Laboratory data

| compound | extinction coefficient, experimental |
|---|---|
| Hf (at 488 nm, along c) | 3.13 |
| Ni (at 589 nm, electrolytic) | 3.42 |
| PbS (at 5000 nm) | 0.000925 |
| Ni (at 400 nm) | 2.36 |